Measured properties

S (293 K) was studied experimentally, and its static permittivity equals 3.9.

KIO3 (at 2 MHz, 298 K) was studied experimentally, and its static permittivity equals 17.

As measured, Al2SiO5 (sillimanite, radio frequency) is found to have a static permittivity of 4.8.

BiKTi2O6 (tetragonal, along c, 298 K) was studied experimentally, and its static permittivity equals 500.

As measured, LiIO3 (point group 6, constant stress, along a) is found to have a static permittivity of 12.

As measured, BaNd2Ti5O14 (ceramic, microwave, about 5 GHz) is found to have a static permittivity of 83.

As measured, CaLa4Ti4O15 (P-3c1, ceramic, hexagonal perovskite, at microwave frequency) is found to have a static permittivity of 41.

K0.475Na0.475Li0.05Nb0.95Sb0.05O3 (ceramic, 298 K) was studied experimentally, and its static permittivity equals 1290.

As measured, Se (gray (trigonal), low frequency, in the basal plane) is found to have a static permittivity of 7.4.

CaTi0.6Al0.2Nb0.2O3 (ceramic, at 7 GHz) was studied experimentally, and its static permittivity equals 56.

Mg5Ta4O15 (Cmcm, ceramic, pseudobrookite, at microwave frequencies) was studied experimentally, and its static permittivity equals 11.

As measured, Er2BaCuO5 (ceramic, microwave frequency) is found to have a static permittivity of 14.

As measured, K0.44Na0.52Li0.04Nb0.84Ta0.10Sb0.06O3 (film, at 10 or 100 kHz) is found to have a static permittivity of 325.

As measured, Y2O3 (at 0.5 to 1.5 MHz, 293 K) is found to have a static permittivity of 14.

ZnO (hexagonal, clamped (constant strain), along a) was studied experimentally, and its static permittivity equals 8.3.

As measured, Si (Fd-3m, diamond, 298 K) is found to have a static permittivity of 12.

Sm2BaCuO5 (at 9.9 GHz) was studied experimentally, and its static permittivity equals 16.

BaTi0.6Ni0.2W0.2O3 (ceramic, at microwave frequency) was studied experimentally, and its static permittivity equals 30.

As measured, Si3N4 (ceramic, commercial sintered ceramic (IRBAS)) is found to have a static permittivity of 7.6.

(K0.55Na0.45)0.965Li0.035Nb0.8Ta0.2O3 (at 1 kHz) was studied experimentally, and its static permittivity equals 1290.

As measured, Mn4Nb2O9 (ceramic, corundum-type, at microwave frequencies) is found to have a static permittivity of 16.

Bi3.2Nd0.8Ti3O12 (ceramic) was studied experimentally, and its static permittivity equals 143.

La0.9Bi0.1AlO3 (R-3c, ceramic, rhombohedral perovskite, at 50 Hz, 97% dense, strong frequency dispersion, 298 K) was studied experimentally, and its static permittivity equals 38.

As measured, SiC (P63mc, 6H, from infrared data, along c, 298 K) is found to have a static permittivity of 10.